PbBi4Te7 (cell with tripled c axis) by measurement -> unit cell a = 4.44 Å
SmOBr (P4/nmm, PbFCl type) by measurement -> unit cell c = 7.914 Å
NiGa (Pm-3m, B2) by measurement -> unit cell a = 2.886 Å
V2GaC (MAX phase) by measurement -> unit cell a = 2.93 Å, c = 12.84 Å
In2O3 (C-type Ln2O3, pseudofluorite subcell, half the true cubic cell edge, 298 K) by measurement -> unit cell a = 5.06 Å
Ba3Sn2Sb2Se8 (orthorhombic) by measurement -> unit cell a = 12.715 Å, b = 4.551 Å, c = 29.66 Å
(NH4)(VO)(PO4) by measurement -> unit cell a = 10.512 Å, b = 12.917 Å, c = 6.462 Å
ZrF4 by measurement -> unit cell a = 9.57 Å, b = 9.93 Å, c = 7.73 Å
FeAl3 (monoclinic) by measurement -> unit cell a = 15.509 Å, b = 8.066 Å, c = 12.469 Å
NaGdCl4 (triclinic) by measurement -> unit cell a = 7.028 Å, b = 6.763 Å, c = 6.667 Å
Ge0.5Pt0.5O2 (P42/mnm, powder, rutile) by measurement -> unit cell a = 4.465 Å, c = 3.009 Å
YbCl2 (orthorhombic) by measurement -> unit cell b = 6.68 Å, c = 6.91 Å